formula	elastic constant C11 (measured) [GPa]
KF (Fm-3m, NaCl type, adiabatic, 300 K)	64.8
CaF2 (160 K)	168